Laboratory data

formula	unit cell (measured)
Rb2ReF6 (trigonal)	a = 6.01 Å, c = 4.77 Å
BN (P63mc, wurtzite)	a = 2.553 Å, c = 4.228 Å
Na2CrO4(H2O)4 (monoclinic)	a = 6.199 Å, b = 11.18 Å, c = 12.21 Å
Al10Fe3Ni (hexagonal)	a = 7.688 Å
Cs2K2TeO5 (P42/mnm)	a = 9.162 Å, c = 9.592 Å
BiFe0.5Cr0.5O3 (film, pseudo-tetragonal perovskite, epitaxially strained on SrTiO3(001))	a = 3.905 Å, c = 3.965 Å
Li0.5Cr2In0.5O4 (spinel, 1:1 tetrahedral cation order)	a = 8.411 Å
Fe3Mo3C (M6C carbide, precipitate in Fe-Ni-Cr-Mo steel, suggested formula)	a = 11.11 Å
ZnS (21R)	a = 3.82 Å, c = 65.52 Å
Ti5Sb3 (orthorhombic oP32)	a = 10.172 Å
Ca2SiO4 (P-3m1, powder, α, 1773 K)	c = 7.311 Å
Pb5Bi12Se23 (monoclinic)	a = 53.168 Å, b = 4.179 Å, c = 21.55 Å
Sc7I12Co (R-3)	a = 14.8 Å, c = 10.202 Å
CaCu2Ge2 (I4/mmm, ThCr2Si2 type)	a = 4.139 Å, c = 10.232 Å
LaF3 (P-3c1, hexagonal)	a = 7.19 Å, c = 7.37 Å
Zr2SnC (P63/mmc)	a = 3.36 Å, c = 14.6 Å
Cr7C3 (polycrystal, not irradiated)	a = 13.996 Å, c = 4.524 Å
CaTiO3 (perovskite)	a = 5.383 Å, b = 5.446 Å, c = 7.645 Å
Yb2PdGe3 (P63/mmc, powder, Lu2CoGa3 type, grown from In flux)	a = 8.474 Å, c = 8.147 Å
Gd2OSe2 (orthorhombic)	a = 16.05 Å, b = 3.938 Å, c = 7.031 Å
TiNi3 (P63/mmc, D0_24)	a = 5.1 Å, c = 8.3 Å
TiIr (NbRu type)	a = 4.17 Å, b = 4.11 Å, c = 3.46 Å
Mn7SbAsO12 (manganostibite, natural specimen with minor substitution)	a = 8.727 Å, b = 18.847 Å, c = 6.062 Å
Ba3Ce2(CO3)5F2 (cebaite-(Ce))	b = 5.035 Å
SrHPO4 (triclinic)	a = 7.184 Å, b = 6.79 Å, c = 7.256 Å
LaAl4 (I4/mmm, BaAl4 type)	a = 4.43 Å
PdIn (Pm-3m, B2)	a = 3.249 Å
Zn2SiO4 (willemite, phenacite type)	a = 13.94 Å, c = 9.309 Å
Na2TbO3 (R-3m, α-NaFeO2 type)	a = 3.35 Å, c = 16.41 Å
Al2O3 (χ, hexagonal)	a = 5.57 Å, c = 8.64 Å
NiSn (hexagonal)	a = 4.089 Å, c = 5.184 Å
BaMn8O16 (hollandite, monoclinic, natural mineral, P21/n setting)	a = 10.02 Å, b = 5.76 Å, c = 9.89 Å